Experimental results

## B4C (liquid metal, nonreactive, with Sn, 1323 K)
Experimental results
work of adhesion: 0.14 J/m²